Values from experiment

AlI3 | measured | melting point 188.32 °C
Rb | measured | melting point 39.48 °C
Li3PO4 (congruent) | measured | melting point 1225 °C
CaLa2S4 (I-43d, ceramic, cubic Th3P4 type) | measured | melting point 1810 °C
K2MoO4 | measured | melting point 922 °C
NaPO3 (α) | measured | melting point 627 °C
MnV2O6 (MnV2O6 I, brannerite type, with partial decomposition to Mn2V2O7) | measured | melting point 805 °C
Pb | measured | melting point 332 °C
(PbO)2PbSO4 | measured | melting point 961 °C
Mg3Bi2 (β) | measured | melting point 823 °C
PoCl4 | measured | melting point 300 °C
MnTiO3 | measured | melting point 1390 °C
Pt(NH3)2Cl4 (cis isomer) | measured | melting point 240 °C
Na2SiO3 (Cmc21, orthorhombic) | measured | melting point 1089 °C
P (red, sublimes at 416 C) | measured | melting point 597 °C
(Fe0.22Co0.78)3V (ordered L1_2 phase only below 950 C) | measured | melting point 1400 °C
UN (Fm-3m, NaCl type, at 2.5 atm N2) | measured | melting point 2850 °C
ZrS2 (P-3m1, CdI2 type) | measured | melting point 1550 °C
BeO (ceramic, α, ~99% pure) | measured | melting point 2570 °C
LiI(H2O)3 (congruent melting of hydrate) | measured | melting point 75.1 °C
HfN | measured | melting point 3305 °C
InSb | measured | melting point 525.2 °C
ZrBr4 (sublimes at 357 C) | measured | melting point 450 °C
Pb6Bi2Se9 (orthorhombic, congruent) | measured | melting point 990 °C
BeO (ceramic, 99.8% purity) | measured | melting point 2510 °C
Cr3Si (approximate) | measured | melting point 1750 °C
TeCl4 | measured | melting point 227.9 °C
Ge2Sb2Te5 (congruent) | measured | melting point 630 °C
S | measured | melting point 111 °C
CaZrO3 (monoclinic) | measured | melting point 2345 °C
RbAlI4 | measured | melting point 205 °C
SiO2 (crystalline silica) | measured | melting point 1710 °C